- Gd2(MoO4)3 (at 457.9 nm, orthorhombic, middle principal value): refractive index (experimental) 1.8762